Reported measurements

[experimental] Ca3Fe3.4V1.5Sc0.1O12 (garnet, 293 K): saturation magnetisation = 0.06 T
[experimental] EuO (20 K): saturation magnetisation = 2.3 T
[experimental] Fe0.924Si0.076 (nominal 4% Si by weight): saturation magnetisation = 1.973 T
[experimental] Lu1.8Sm1.2Fe5O12 (film, garnet): saturation magnetisation = 0.175 T